{"formula": "NdGaO3 (Pna21, mean over distorted octahedron, for Ga-O)", "source": "experimental", "bond length [Å]": 2}
{"formula": "Nd2Zr3(MoO4)9 (average over Nd-O polyhedron, for Nd-O)", "source": "experimental", "bond length [Å]": 2.5}
{"formula": "Ca4(PO4)2O (grand mean over phosphate tetrahedra, for P-O)", "source": "experimental", "bond length [Å]": 1.5}
{"formula": "CsF (Fm-3m, rock-salt, for Cs-F, 288 K)", "source": "experimental", "bond length [Å]": 3}